According to lab measurements, Cr0.295Ni0.705 (polycrystal, for Fe, 1286 to 1536 K) has an activation energy of diffusion of 287 kJ/mol.

According to lab measurements, Sb (rhombohedral, for Sb, along c) has an activation energy of diffusion of 201 kJ/mol.

In the laboratory, Cu0.702Ni0.093Zn0.205 (polycrystal, for Zn) shows an activation energy of diffusion of 196 kJ/mol.

In the laboratory, Co (for Co, 1373 to 1673 K) shows an activation energy of diffusion of 275 kJ/mol.

In the laboratory, Au0.984Al0.016 (polycrystal, for Al, 550 to 1150 K) shows an activation energy of diffusion of 135 kJ/mol.

In the laboratory, Mg (for Sn, along c, 748 to 903 K) shows an activation energy of diffusion of 150 kJ/mol.

In the laboratory, Fe (α, chemical diffusion, over solid solution range, for Mo, 1063 to 1458 K) shows an activation energy of diffusion of 251 kJ/mol.

In the laboratory, Fe0.945Ni0.055 (γ, for Ni, 1425 to 1673 K) shows an activation energy of diffusion of 308 kJ/mol.

In the laboratory, Cd (for Hg, along c, 423 to 573 K) shows an activation energy of diffusion of 79 kJ/mol.

In the laboratory, Au (for Ge, 1010 to 1287 K) shows an activation energy of diffusion of 144 kJ/mol.

According to lab measurements, Fe0.977Ti0.023 (for Fe, 1273 to 1673 K) has an activation energy of diffusion of 216 kJ/mol.

According to lab measurements, Hf (Im-3m, β (bcc), for N) has an activation energy of diffusion of 124 kJ/mol.

In the laboratory, Co0.725Ni0.275 (for Ni, 1436 to 1683 K) shows an activation energy of diffusion of 281 kJ/mol.

According to lab measurements, CaF2 (for Ar, 1213 to 1593 K) has an activation energy of diffusion of 289 kJ/mol.

According to lab measurements, Be (hexagonal, for Be, in the basal plane, 836 to 1342 K) has an activation energy of diffusion of 157 kJ/mol.

According to lab measurements, MgO (undoped, high-temperature regime, for O) has an activation energy of diffusion of 536 kJ/mol.